{"formula": "KTlF4 (P31)", "source": "experimental", "density [g/cm³]": 5.7}
{"formula": "PuI3 (298 K)", "source": "experimental", "density [g/cm³]": 6.8}
{"formula": "Fe0.5Mn0.5WO4 (wolframite, 298 K)", "source": "experimental", "density [g/cm³]": 7.4}
{"formula": "Cu2GeS3 (low-temperature form)", "source": "experimental", "density [g/cm³]": 4.5}
{"formula": "RhBi2 (β)", "source": "experimental", "density [g/cm³]": 12}
{"formula": "Rb3Bi2Br9", "source": "experimental", "density [g/cm³]": 4.5}
{"formula": "AgCl (Fm-3m, cerargyrite, calculated from the unit cell)", "source": "experimental", "density [g/cm³]": 5.5}
{"formula": "SnO2 (cassiterite, specific gravity of natural mineral)", "source": "experimental", "density [g/cm³]": 7}
{"formula": "Ca2Mg5Si8O22(OH)2 (tremolite, specific gravity of mineral)", "source": "experimental", "density [g/cm³]": 3}
{"formula": "SnZrF6 (298 K)", "source": "experimental", "density [g/cm³]": 4.2}
{"formula": "Cs2S3", "source": "experimental", "density [g/cm³]": 3.5}
{"formula": "NaAl(SO4)2(H2O)6 (tamarugite)", "source": "experimental", "density [g/cm³]": 2.1}